formula, source, Néel temperature [K]
LuFeO3, lab-measured, 630
MnO (rock-salt), lab-measured, 116
"SmCu2Si2 (I4/mmm, ThCr2Si2 type)", lab-measured, 9
Li0.07Mn0.93Se (spin reorientation at 45 K), lab-measured, 73
"NiO (Fm-3m, NaCl type)", lab-measured, 520
FeS (P-62c), lab-measured, 599
Dy (helical antiferromagnet to paramagnet), lab-measured, 179
FeOOH (goethite (α)), lab-measured, 400